ZrC (Fm-3m, NaCl type) by measurement -> shear modulus 165 GPa